MgSiN₂ has a band gap of 5.6 eV. The band gap of B₆Si is about 0.5 eV.